Al2O3 (R-3c, sapphire, along [0-110]) was studied experimentally, and its Young's modulus equals 425 GPa.
Ti (single crystal or bulk) was studied experimentally, and its Young's modulus equals 110 GPa.